## Ir (Fm-3m, fcc)
Measured results
transverse speed of sound: 3050 m/s